Reported measurements

According to lab measurements, Na2Al2Si3O10(H2O)2 (natrolite, mean, 6-coordinated Na, for Na-O) has a bond length of 2.4 Å.

In the laboratory, YRu4B4 (I41/acd, LuRu4B4 type, for B-B) shows a bond length of 1.8 Å.

According to lab measurements, La (Fm-3m, fcc, for La-La, 298 K) has a bond length of 3.7 Å.

According to lab measurements, Cu(NO3)2 (shorter Cu-O contact, for Cu-O) has a bond length of 2 Å.

In the laboratory, (NH4)2SbBr6 (K2PtCl6 superstructure, Sb(III) octahedron, for Sb-Br) shows a bond length of 2.8 Å.

In the laboratory, CaAl2Si2O8 (P-1, anorthite, mean of T2ooi site, for Al-O) shows a bond length of 1.8 Å.

According to lab measurements, Na2Zn3(Re6Se8(CN)6)2(H2O)24 (mean distance, for Zn-N) has a bond length of 1.9 Å.

In the laboratory, Ni3Se4 (for Ni-Se) shows a bond length of 2.5 Å.

In the laboratory, CoIn2 (Fddd, CuMg2 type, for Co-In) shows a bond length of 2.7 Å.

In the laboratory, MoO3 (α, orthorhombic, fourth of five distinct Mo-O bonds in distorted octahedron, for Mo-O) shows a bond length of 2.2 Å.

According to lab measurements, PtAs2 (pyrite type, for As-As, 298 K) has a bond length of 2.4 Å.

In the laboratory, PuCo2 (Fd-3m, Cu2Mg type, for Co-Co) shows a bond length of 2.5 Å.